Measured properties

S (298 K) was studied experimentally, and its standard entropy equals 7.62 cal/(mol K).

As measured, GeS (298.15 K) is found to have a standard entropy of 17 cal/(mol K).

As measured, Gd2O3 (Sc2O3 type, 298 K) is found to have a standard entropy of 36 cal/(mol K).

Ta (298 K) was studied experimentally, and its standard entropy equals 9.94 cal/(mol K).